KClO4 (298 K) by measurement -> standard entropy 151 J/(mol K)
Ca (Fm-3m, α, fcc, 298 K) by measurement -> standard entropy 41.3 J/(mol K)
W (298 K) by measurement -> standard entropy 33.6 J/(mol K)
Ca4Al2(OH)14(H2O)6 (298 K) by measurement -> standard entropy 700 J/(mol K)
P (yellow (white) phosphorus, 298.15 K) by measurement -> standard entropy 41.09 J/(mol K)
MnO2 (298 K) by measurement -> standard entropy 53.05 J/(mol K)
CoO (298 K) by measurement -> standard entropy 52.9 J/(mol K)
Sb (rhombohedral, 298 K) by measurement -> standard entropy 45.5 J/(mol K)
Sn (gray, 298 K) by measurement -> standard entropy 44 J/(mol K)
LiF (298.15 K) by measurement -> standard entropy 37.1 J/(mol K)
VO2 (alpha, monoclinic, 298 K) by measurement -> standard entropy 51.5 J/(mol K)
Cu2S (298 K) by measurement -> standard entropy 117.2 J/(mol K)